ZnS (polycrystal, 298 K) | lab-measured | Young's modulus 81 GPa
Ni (99.7% purity, 1073 K) | lab-measured | Young's modulus 165 GPa
Ta (polycrystal, recrystallised sheet, 294 K) | lab-measured | Young's modulus 185 GPa
CsBr | lab-measured | Young's modulus 22 GPa
C (diamond, isotropic aggregate from single-crystal elastic data) | lab-measured | Young's modulus 1141 GPa
Al2O3 (R-3c, ceramic, α, 99.9% pure, 3.99 g/cm3, grain size 15-45 um) | lab-measured | Young's modulus 393 GPa
Mn (I-43m, α, 298 K) | lab-measured | Young's modulus 198 GPa
SrO (Hill average of single-crystal elastic constants, 80 K) | lab-measured | Young's modulus 153.8 GPa